Measured properties

Researchers measured FeF2 and found that its Néel temperature is 78.2 K.
When Dy (α) is measured, the Néel temperature is 180.2 K.
Researchers measured Dy3Al5O12 (Ia-3d, garnet, approximate value) and found that its Néel temperature is 2.5 K.
When U(Ni0.5Cu0.5)2Ge2 (I4/mmm, ThCr2Si2 type) is measured, the Néel temperature is 140 K.
When Ho (hexagonal, onset of spiral magnetic order) is measured, the Néel temperature is 133 K.
Researchers measured Co0.2Cu0.2Mg0.2Ni0.2Zn0.2O (Fm-3m, rock-salt) and found that its Néel temperature is 120 K.
When CeCu2Ge2 is measured, the Néel temperature is 4 K.
Researchers measured BiCr0.7Ga0.3O3 (C2/c) and found that its Néel temperature is 63 K.
When MnAs0.9P0.1 (Pnma, MnP type, approximate) is measured, the Néel temperature is 230 K.
Researchers measured MnSe (Fm-3m, NaCl type) and found that its Néel temperature is 150 K.
Researchers measured TbMnO3 (orthorhombic GdFeO3-type, Mn sublattice, approximate) and found that its Néel temperature is 46 K.
When Er2PtSi3 (polycrystal, orthorhombic Ba2LiSi3 type, re-entrant spin freezing at 2.4 K) is measured, the Néel temperature is 5.4 K.
Researchers measured TbMnO3 (Pnma, orthorhombic perovskite, Mn moments, incommensurate sine-wave order, approximate, for Mn) and found that its Néel temperature is 40 K.
When Er0.9Dy0.1 is measured, the Néel temperature is 93 K.
When CaFe2O4 (orthorhombic) is measured, the Néel temperature is 200 K.
When Cu(NH3)4SeO4(H2O) is measured, the Néel temperature is 1.2 K.
Researchers measured CoF2 and found that its Néel temperature is 37.2 K.
When Sr2CoUO6 is measured, the Néel temperature is 7 K.
Researchers measured FeS (NiAs type, phase stable above 413 K) and found that its Néel temperature is 593 K.
Researchers measured NaNiO2 (monoclinic) and found that its Néel temperature is 20 K.
Researchers measured CoO (NaCl type) and found that its Néel temperature is 291 K.
Researchers measured GdTe (Fm-3m) and found that its Néel temperature is 80 K.
Researchers measured MnCl2(H2O)4 and found that its Néel temperature is 1.62 K.
Researchers measured Pr1.90Ca0.10CuO4 (T', as-grown, approximate onset) and found that its Néel temperature is 290 K.